Measured properties

composition	piezoelectric coefficient e15 (experimental) [C/m²]
ZnS (hexagonal)	-0.0638
K0.47Na0.53NbO3 (poled along pseudocubic [001])	4.6
PbMg0.2233Nb0.4467Ti0.33O3 (poled, small signal, laboratory grade)	10.08
LiNbO3 (R3c)	3.7